Experimental results

[experimental] Fe0.924Si0.076 (nominal 4% Si by weight): density = 7.7 g/cm³
[experimental] Pb5(AsO3)3Cl (finnemanite, calculated from X-ray cell): density = 7.5 g/cm³
[experimental] Li(NH3)4 (hexagonal): density = 0.57 g/cm³
[experimental] ZnO (293 K): density = 5.6 g/cm³
[experimental] PbTe (cubic, given as specific gravity): density = 8.2 g/cm³
[experimental] B(OH)3 (sassolite, given as specific gravity): density = 1.5 g/cm³
[experimental] Cu (standard conditions): density = 8.9 g/cm³
[experimental] Fe (commercial purity): density = 7.9 g/cm³